[experimental] Au (Fm-3m, fcc): heat of fusion = 12.68 kJ/mol
[experimental] TlCl: heat of fusion = 15.6 kJ/mol
[experimental] Bi (R-3m, rhombohedral): heat of fusion = 10.48 kJ/mol
[experimental] Pt: heat of fusion = 21.64 kJ/mol
[experimental] Zn: heat of fusion = 6.67 kJ/mol
[experimental] SrCl2: heat of fusion = 17.2 kJ/mol
[experimental] Pb: heat of fusion = 5.104 kJ/mol
[experimental] Ag2SO4: heat of fusion = 17.99 kJ/mol
[experimental] Na3AlF6: heat of fusion = 107 kJ/mol
[experimental] BeO: heat of fusion = 80.81 kJ/mol
[experimental] MnSi (cubic): heat of fusion = 59.4 kJ/mol
[experimental] Hg (solid): heat of fusion = 2.2953 kJ/mol
[experimental] Si: heat of fusion = 49.8 kJ/mol
[experimental] Sc (I): heat of fusion = 14.1 kJ/mol
[experimental] FeTiO3: heat of fusion = 90.8 kJ/mol
[experimental] CsReO4: heat of fusion = 31.4 kJ/mol